Experimental results

| compound | reflectance [%], experimental |
|---|---|
| Ag (at 650 nm, polished metal) | 93 |
| Al (at 1060 nm, mainly polished surfaces, 298 K) | 94 |
| Pd3Pb2 (at 440 nm, plumbopalladinite, R2, natural mineral) | 47 |
| PbS (Fm-3m, at 400 nm, galena) | 53 |
| MgV2O4 (Fd-3m, at 470 nm, magnesiocoulsonite, spinel, natural mineral) | 14 |
| Ni11As8 (P41212, at 470 nm, maucherite, in air, polished section) | 46 |
| NiSbS (ullmannite, white light, natural mineral, mean value) | 48 |
| CuS (at 546 nm, covellite, approximate, in air, maximum over crystal orientations) | 24 |